Values from experiment

compound, source, unit cell
"Ga2O3 (P63mc, ε, hexagonal)", measured, a = 2.91 Å